Values from experiment

formula	defect level above the valence band (lab-measured) [eV]
Si (deep acceptor, for Fe-Al complex)	0.21
GaP (F-43m, zincblende, acceptor, P site, for Ge)	0.265
SiC (F-43m, 3C, H1 centre, neutron irradiated, tentative assignment, for Si antisite)	0.18
Si (donor level, for Au)	0.35
NiO (film, acceptor, (-1/-2) transition, sputtered in pure Ar, for Ni vacancy, 303 to 393 K)	0.54
Si (donor, VOH(+), H-implanted, for vacancy-oxygen-hydrogen complex (VOH))	0.27
Ge (for In-vacancy pair)	0.33
Si (donor (0/+), interstitial Fe-substitutional Al, <100> pair, for Fe-Al pair)	0.13
Ge (acceptor, lowest of three substitutional Cu levels, for Cu)	0.04
Si (donor, (0/+), for divacancy)	0.2
GaAs (double donor, +/++ level, As on Ga site, for As antisite)	0.54
Si (for Co)	0.384